Experimental results

According to lab measurements, SnO2 (P42/mnm, film, rutile, direct, doped with 3 wt% Sb, reflectance Tauc plot) has an optical gap of 3.56 eV. According to lab measurements, CrPS4 (few-layer flake, absorption edge from linear fit, differential reflectance) has an optical gap of 2.0 eV. According to lab measurements, CuI (film, cubic, polycrystalline, SILAR-grown, UV absorption) has an optical gap of 2.97 eV. In the laboratory, CdS (film, chemical bath deposited, vacuum annealed, optical transmission) shows an optical gap of 2.34 eV. According to lab measurements, (SiC)0.435(AlN)0.565 (optical absorption) has an optical gap of 4.6 eV. In the laboratory, In2O3 (film, direct Tauc fit, about 3.2 nm thick film, UV-vis absorption) shows an optical gap of 3.1 eV. In the laboratory, BiOBr (powder, microspheres assembled from nanosheets) shows an optical gap of 2.54 eV. According to lab measurements, ZnO (film, sputtered, O2 flow 7 sccm, annealed 500 C, Tauc plot) has an optical gap of 3.28 eV.